Laboratory data

In the laboratory, FeS (mean M-X distance, for Fe-S, 293 K) shows a bond length of 2.5 Å.

In the laboratory, ErBa2Cu3O7 (Pmmm, orthorhombic, Cu(2)-O(2) in-plane bond, for Cu-O) shows a bond length of 1.9 Å.